## Hg (solid)
Lab-measured results
Debye temperature: 71.9 K

## Fe (calorimetric)
Lab-measured results
Debye temperature: 457 K

## Nb0.056Mo0.209Re0.294Ru0.344Rh0.097 (hcp)
Lab-measured results
Debye temperature: 378 K

## C48Cs (from low-temperature T^3 term, calorimetric)
Lab-measured results
Debye temperature: 319 K

## Au (low-temperature value)
Lab-measured results
Debye temperature: 165 K

## NaBr (near 0 K, from T^3 law, calorimetric)
Lab-measured results
Debye temperature: 225 K

## Sb (fitted where Cv is about half the Dulong-Petit value, calorimetric)
Lab-measured results
Debye temperature: 200 K

## Tm (limit T to 0 K, calorimetric)
Lab-measured results
Debye temperature: 200 K

## C (diamond, from low-temperature T^3 heat capacity, calorimetric)
Lab-measured results
Debye temperature: 2230 K

## YBa2Cu3O7 (nominal O7-δ, calorimetric)
Lab-measured results
Debye temperature: 383 K

## Fe (zero-temperature value, extrapolated from 4 K, elastic)
Lab-measured results
Debye temperature: 472.44 K

## GeTe (trigonal, distorted NaCl, 3-D Debye fit to heat capacity, 50 K to room temperature, calorimetric)
Lab-measured results
Debye temperature: 205 K